Reported measurements

- Si3N4 (ceramic, commercial sintered ceramic): linear thermal expansion coefficient (lab-measured) 3 10⁻⁶/K
- PrB6 (293 to 1073 K): linear thermal expansion coefficient (lab-measured) 7.5 10⁻⁶/K
- Na8Si46 (Pm-3n, type-I clathrate, 140 to 300 K): linear thermal expansion coefficient (lab-measured) 11.96 10⁻⁶/K
- C (graphite, in the basal plane, 950 K): linear thermal expansion coefficient (lab-measured) 0.66 10⁻⁶/K